formula & method & Curie temperature [K] \\
\hline
Pr0.5Sr0.5CoO3 (approximate value) & experiment & 230 \\
Co0.3Zn0.7Fe2O4 (ceramic) & experiment & 361 \\
PuAsSe (P4/nmm, ZrSiS type) & experiment & 126 \\
Ho3Fe5O12 (Ia-3d, garnet) & experiment & 562.5 \\
CuMn2O4 & experiment & 25 \\
FePd3 (Pm-3m, Cu3Au type, atomically ordered) & experiment & 529 \\
GdN & experiment & 60 \\
TmNi4B & experiment & 3.5 \\
La0.6Eu0.1Ba0.3MnO3 (R-3c, polycrystal, rhombohedral) & experiment & 270 \\
YFe2 (Fd-3m, C15 Laves (MgCu2 type)) & experiment & 540 \\
YbNiSn (Pnma, TiNiSi type) & experiment & 5.6 \\
Ho1.11Fe4B4 & experiment & 7.5 \\